{"formula": "ZrSiO4 (approximate value)", "source": "experimental", "static permittivity": 12.5}
{"formula": "Al2O3 (R-3c, sapphire)", "source": "experimental", "static permittivity": 10.15}
{"formula": "PbTiO3 (film, 0.36 um film on polysilicon)", "source": "experimental", "static permittivity": 200}
{"formula": "La0.8333Ti0.5Al0.5O3 (ceramic, at microwave frequency)", "source": "experimental", "static permittivity": 34}
{"formula": "CsH3(SeO3)2 (tensor component 33, at 0.1 MHz, 273 K)", "source": "experimental", "static permittivity": 12}
{"formula": "BaTiO3 (ceramic, at 20 kHz, dense nanostructured ceramic, 99.5 nm grains, approximate, 298 K)", "source": "experimental", "static permittivity": 1750}
{"formula": "ZnO (P63mc, wurtzite, along c, 298 K)", "source": "experimental", "static permittivity": 8.5}
{"formula": "AlN (polycrystal, at 1 MHz, approximate)", "source": "experimental", "static permittivity": 9}
{"formula": "LiNbO3 (R3c, clamped (constant strain), along c)", "source": "experimental", "static permittivity": 29}
{"formula": "Ta2O5 (amorphous)", "source": "experimental", "static permittivity": 23}
{"formula": "Cr2O3", "source": "experimental", "static permittivity": 11.8}
{"formula": "LiNbO3 (trigonal 3m, unclamped, in the basal plane)", "source": "experimental", "static permittivity": 78}